Experimental results

Experiment gives Nd2O3 (film, visible) a refractive index of 2.

Experiment gives (NH4)2UO2(SO4)2(H2O)2 (at 589 nm, middle principal value) a refractive index of 1.562.

Experiment gives CdSe (at 299792 nm, in the basal plane) a refractive index of 3.1163.

Experiments find that C (Fd-3m, at 1.66551e+06 nm, diamond, at 180 GHz) has a refractive index of 2.382.

Experiments find that Cu2Mg2(PO4)2(OH)2(H2O)5 (at 589 nm, nissonite, greatest principal value) has a refractive index of 1.621.

Experiment gives Ca(UO2)3(CO3)2O2(H2O)6 (at 589 nm, fontanite, middle principal value) a refractive index of 1.69.

Experiments find that LiB3O5 (at 589.3 nm, greatest principal value) has a refractive index of 1.6183.

Experiments find that PbFe6(SO4)4(OH)12 (R-3m, at 589 nm, plumbojarosite, along c) has a refractive index of 1.786.

Experiment gives Tl2Co(SO4)2(H2O)6 (at 589 nm, greatest principal value) a refractive index of 1.6238.

Experiments find that PbWO4 (at 589 nm, stolzite, along c) has a refractive index of 2.19.

Experiments find that K2CO3 (at 589 nm, middle principal value, 298 K) has a refractive index of 1.531.

Experiments find that Mg6Al2(CO3)(OH)16(H2O)4 (at 589 nm, hydrotalcite, in the basal plane) has a refractive index of 1.517.

Experiment gives Ca5(SiO4)2SO4 (Pnma, ternesite, natural mineral, least principal value) a refractive index of 1.63.

Experiments find that As30Ge10S60 (amorphous, film, at 632.8 nm, before light exposure) has a refractive index of 2.438.

Experiment gives KAlSi3O8 (P1, at 589 nm, microcline, greatest principal value) a refractive index of 1.5263.

Experiment gives Sb2S3 (powder, at 671 nm, isotropic red globules) a refractive index of 2.65.